Measured properties

TbNiGe2 (Cmcm, CeNiSi2 type) | experimental | magnetic order antiferromagnetic
Rh2MnGe (Heusler) | experimental | magnetic order ferromagnetic
CrF2 (monoclinic, distorted rutile, rutile-type ordering, corner moments antiparallel to centre) | experimental | magnetic order antiferromagnetic
Fe3Pt (Pm-3m, L1_2, atomically ordered) | experimental | magnetic order ferromagnetic
Mn0.55Al0.45 (polycrystal, body-centered tetragonal, metastable phase, nominal composition) | experimental | magnetic order ferromagnetic
CuMnP | experimental | magnetic order antiferromagnetic
FeOOH (δ', feroxyhyte) | experimental | magnetic order ferrimagnetic
LaMn3Mn4O12 (A-site ordered perovskite) | experimental | magnetic order antiferromagnetic